Some typical values of the band gap are 2.02 eV for Mg₂GeSe₄ and 0.9 eV for ruthenium diselenide.